Laboratory data

As measured, KF (140 K) is found to have an elastic constant C12 of 15.8 GPa.

As measured, NaCl (Fm-3m, NaCl structure, adiabatic, 4.2 K) is found to have an elastic constant C12 of 11.23 GPa.

As measured, Y3Fe5O12 (Ia-3d, garnet, adiabatic, 298 K) is found to have an elastic constant C12 of 107.7 GPa.

As measured, Ta (80 K) is found to have an elastic constant C12 of 158.96 GPa.

As measured, HIO3 (orthorhombic, 293 K) is found to have an elastic constant C12 of 11.9 GPa.

Yb was studied experimentally, and its elastic constant C12 equals 10.4 GPa.

Al (Fm-3m, fcc, 298 K) was studied experimentally, and its elastic constant C12 equals 61.3 GPa.

Zn4Si2O7(OH)2(H2O) (hemimorphite, 298 K) was studied experimentally, and its elastic constant C12 equals 73.5 GPa.

W (isothermal, 298 K) was studied experimentally, and its elastic constant C12 equals 198 GPa.

As measured, SiC (hexagonal, 298 K) is found to have an elastic constant C12 of 92 GPa.

As measured, C (graphite (hexagonal)) is found to have an elastic constant C12 of 180 GPa.

As measured, Mg2Ge is found to have an elastic constant C12 of 23 GPa.

As measured, Ni (298 K) is found to have an elastic constant C12 of 152 GPa.

Pb (fcc, 298 K) was studied experimentally, and its elastic constant C12 equals 41 GPa.

Cu (Fm-3m, fcc, 298 K) was studied experimentally, and its elastic constant C12 equals 121 GPa.

As measured, GaAs (constant electric field) is found to have an elastic constant C12 of 53.8 GPa.

BAs (F-43m, zincblende, 298 K) was studied experimentally, and its elastic constant C12 equals 79.5 GPa.

As measured, Gd3Ga5O12 (Ia-3d, garnet) is found to have an elastic constant C12 of 116 GPa.

SrF2 (Fm-3m, CaF2 type, 298 K) was studied experimentally, and its elastic constant C12 equals 43.1 GPa.

As measured, SrF2 (Fm-3m, fluorite, 77 K) is found to have an elastic constant C12 of 46.95 GPa.

As measured, Kr (Fm-3m, fcc, 10 K) is found to have an elastic constant C12 of 2.84 GPa.

As measured, Mg0.75Fe0.36Al1.90O4 (pleonaste, spinel, 298 K) is found to have an elastic constant C12 of 163.3 GPa.

As measured, RbI (Fm-3m, NaCl type, adiabatic, 298 K) is found to have an elastic constant C12 of 3.776 GPa.

NiO was studied experimentally, and its elastic constant C12 equals 125 GPa.